| compound | density [g/cm³], measured |
|---|---|
| Te (crystalline form) | 6.25 |
| MgCO3 (hexagonal) | 3.05 |
| ZrF4(H2O) (I-42d) | 3.5 |
| Pt0.68Rh0.32 | 18.74 |
| I2O4 | 4.97 |
| InNa (Fd-3m, B32) | 4.7 |
| MoSi2 (293 K) | 6.2 |
| BaCr8O13 (hexagonal, 288 K) | 5.4 |
| Hg2Cl2 (β, tetragonal) | 7.18 |
| GdN (cubic, 298 K) | 9.1 |
| Ca6MnBe4(SiO4)2(Si2O7)2(OH)2 (Pnma, harstigite, measured density) | 3.16 |
| V2O3 (R-3c, corundum type) | 4.95 |
| CsHgPrSe3 (orthorhombic, calculated from X-ray cell, 153 K) | 6.153 |
| Au (nominal value, 300 K) | 19 |
| ZrB12 (cubic, theoretical density) | 3.63 |
| V (cubic) | 5.96 |